Measured properties

composition	refractive index (measured)
AlSO4(OH)(H2O)5 (at 589 nm, jurbanite, greatest principal value)	1.483
K2SiF6 (at 589 nm, hieratite)	1.34
ZrO2 (film, at 400 nm, substrate 250 C, packing density 0.82)	2.11
Al2SiO5 (Pnma, at 589 nm, sillimanite, 0.021 Fe per formula unit, greatest principal value)	1.6812
InAs (at 517 nm, 300 K)	4.558
Na2H2P2O7(H2O)6 (at 589 nm, greatest principal value)	1.4649
Mn3(AsO4)(OH)4 (at 589 nm, flinkite, middle principal value)	1.801
Ca4B10O19(H2O)7 (at 589 nm, priceite, natural, Furnace Creek, greatest principal value)	1.593
CsCl (at 589 nm, eightfold-coordinated structure)	1.642
Na7(AsO4)2F(H2O)19 (at 589 nm)	1.4693
NaHIO3(OH)3(H2O) (at 530 nm, along c, 298 K)	1.676
ZnCO3 (R-3c, at 589 nm, smithsonite, in the basal plane)	1.849